Th (β, for Th, 1723 to 1823 K) | experimental | activation energy of diffusion 99 kcal/mol